compound, source, Frenkel pair formation energy [eV]
"PbF2 (Fm-3m, β, fluorite, 1000 ppm Na+ doped, for F)", measured, 1
AgBr (for Ag), measured, 1.3
"NaNO3 (for Na, 393 to 573 K)", measured, 2.5